Co (maximum (low-temperature limit) value) by measurement -> saturation magnetisation 1.82 T
FeNi (P4/mmm, L1_0) by measurement -> saturation magnetisation 1.596 T
Fe0.22Ni0.78 (78.5% Ni permalloy, taken as weight percent) by measurement -> saturation magnetisation 1 T
Co (hcp) by measurement -> saturation magnetisation 1.76 T
Ni (Fm-3m, fcc, 0 K) by measurement -> saturation magnetisation 0.641 T
Fe (0 K) by measurement -> saturation magnetisation 2.12 T
Fe (ingot iron, commercial purity) by measurement -> saturation magnetisation 2.14 T
Ni (Fm-3m, fcc, about 99.8% pure, vacuum-melted) by measurement -> saturation magnetisation 0.61 T
Ba2Co2Fe12O22 (hexagonal ferrite, 0 K) by measurement -> saturation magnetisation 0.256 T
Gd2.3Tb0.7Fe5O12 by measurement -> saturation magnetisation 0.0142 T
NiMnSb (Heusler) by measurement -> saturation magnetisation 0.892 T
RbNiF3 by measurement -> saturation magnetisation 0.125 T
Fe (4 K) by measurement -> saturation magnetisation 2.193 T
MnAl by measurement -> saturation magnetisation 0.73 T
(Fe0.8Co0.2)90Zr10 (amorphous) by measurement -> saturation magnetisation 1.57 T
Fe0.229Ni0.771 (annealed, nominal commercial composition in wt%, 298 K) by measurement -> saturation magnetisation 1.07 T